Researchers measured InSb and found that its zone-centre LO phonon is 197.2 cm⁻¹. Researchers measured Si (300 K) and found that its zone-centre LO phonon is 518 cm⁻¹. Researchers measured SiC (F-43m, β) and found that its zone-centre LO phonon is 976 cm⁻¹. Researchers measured FeO (Fm-3m, rock salt, nonstoichiometric Fe(1-x)O, 298 K) and found that its zone-centre LO phonon is 526.6 cm⁻¹. Researchers measured CdTe (cubic) and found that its zone-centre LO phonon is 171 cm⁻¹. When Ge is measured, the zone-centre LO phonon is 304 cm⁻¹. When ZnO (hexagonal) is measured, the zone-centre LO phonon is 591 cm⁻¹. When UO2 (Fm-3m, fluorite) is measured, the zone-centre LO phonon is 555 cm⁻¹.